{"formula": "Be (sublimation enthalpy to monatomic gas at 298 K, 298 K)", "source": "experimental", "cohesive energy [kJ/mol]": 326}
{"formula": "Dy (enthalpy of atomization at 298 K, 298 K)", "source": "experimental", "cohesive energy [kJ/mol]": 290}
{"formula": "CoSe", "source": "experimental", "cohesive energy [kJ/mol]": 721}
{"formula": "Ni (heat of atomization)", "source": "experimental", "cohesive energy [kJ/mol]": 427}